As measured, BeO (ceramic, substrate ceramic, density 2.85 g/cm3, 298 to 773 K) is found to have a linear thermal expansion coefficient of 7.5 10⁻⁶/K. YSi (approximate, 1173 K) was studied experimentally, and its linear thermal expansion coefficient equals 8.4 10⁻⁶/K. V (100 K) was studied experimentally, and its linear thermal expansion coefficient equals 5.57 10⁻⁶/K. As measured, W (773 K) is found to have a linear thermal expansion coefficient of 5.4 10⁻⁶/K. Al2O3 (ruby, Cr-doped, in the basal plane) was studied experimentally, and its linear thermal expansion coefficient equals 4.8 10⁻⁶/K. Pd (Fm-3m, fcc, 293 K) was studied experimentally, and its linear thermal expansion coefficient equals 11.76 10⁻⁶/K. As measured, NaCl (fcc, 400 K) is found to have a linear thermal expansion coefficient of 43 10⁻⁶/K. As measured, Te (trigonal, along c, 303 K) is found to have a linear thermal expansion coefficient of -1.52 10⁻⁶/K.